Measured properties

Experiments find that Ca5(PO4)2(SiO4) (Pnma, powder, diffuse reflectance) has an optical gap of 5.16 eV.

Experiment gives Si (8.5e+13 carriers per cm³, n-type; energy where absorption is 10 cm-1, photothermal deflection spectroscopy) an optical gap of 1.13 eV.

Experiment gives TiO2 (film, optical measurements) an optical gap of 3.6 eV.

Experiments find that HfO2 (film, film over 10 nm thick, Hf layer annealed in oxygen, spectroscopic ellipsometry) has an optical gap of 5.7 eV.